Experiments find that InP (at THz frequencies) has a static permittivity of 12.4. Experiments find that KI (at 1 MHz, 293 K) has a static permittivity of 5. Experiments find that ZnTe (F-43m, sphalerite, free (constant stress)) has a static permittivity of 10.1. Experiments find that Ba4(La0.1Sm0.7Bi0.2)9.333Ti18O54 (ceramic, microwave frequency) has a static permittivity of 117.